MnNb2O6 (at 5 to 500 kHz, along b, 298 K) by measurement -> static permittivity 16
K0.5Na0.5NbO3 (ceramic, perovskite, air-fired, 298 K) by measurement -> static permittivity 290
MgTiO3 (film, at 1 MHz, electrophoretic thick film sintered at 900 C, 298 K) by measurement -> static permittivity 18
LiTaO3 (in the basal plane) by measurement -> static permittivity 51
BaTiO3 (tetragonal perovskite, clamped, in the basal plane) by measurement -> static permittivity 2000
Eu2BaZnO5 (ceramic, microwave frequency) by measurement -> static permittivity 18
La0.46Sr0.54Al0.46Ti0.54O3 (ceramic, microwave frequency, 0.25 wt% B2O3 added) by measurement -> static permittivity 35
Zr0.8Sn0.2TiO4 (ceramic, microwave frequency, undoped, sintered 1600 °C/4 h) by measurement -> static permittivity 39
ThO2 (at 0.3 MHz, high purity) by measurement -> static permittivity 19
H2O (P63/mmc, ice Ih, 193.15 K) by measurement -> static permittivity 137
ZnO (P63mc, wurtzite, along c) by measurement -> static permittivity 8.8
Sr0.75Ba0.25Nb2O6 (tungsten bronze, along c) by measurement -> static permittivity 3000
KTa0.6Nb0.4O3 (film, at 30 GHz, 300 nm epitaxial film on MgO) by measurement -> static permittivity 241
SiO2 (film, MFI zeolite, pure-silica zeolite, polycrystalline seeded growth film) by measurement -> static permittivity 3.1
C (Fd-3m, diamond, natural type IIa, at 1 MHz) by measurement -> static permittivity 5.5
CdSe (hexagonal, point group 6mm, clamped, along c) by measurement -> static permittivity 10
LiNbO3 (free, constant stress, along a) by measurement -> static permittivity 83
NaNO2 (at 500 kHz, along a, 298 K) by measurement -> static permittivity 7.4
SiO2 (at 30 MHz, 290 to 295 K) by measurement -> static permittivity 4.3
H2O (ice, 233 K) by measurement -> static permittivity 102
HgTe (F-43m, zincblende, 77 K) by measurement -> static permittivity 21
ZnTiO3 (R-3, ceramic, ilmenite, microwave, about 10 GHz) by measurement -> static permittivity 21
Pb0.98Sr0.02ZrO3 (ceramic, orthorhombic perovskite, approximate value) by measurement -> static permittivity 103
NiWO4 (ceramic, at microwave frequency) by measurement -> static permittivity 13